Values from experiment

composition & method & standard entropy [cal/(mol K)] \\
\hline
KCl (298 K) & experiment & 20 \\
MnTe (polycrystal, heat capacity extrapolated below 54 K, 298.1 K) & experiment & 22 \\